{"formula": "Si (for Co)", "source": "experimental", "defect level below the conduction band [eV]": 0.39}
{"formula": "ZnSiP2 (I-42d, donor, for In)", "source": "experimental", "defect level below the conduction band [eV]": 0.07}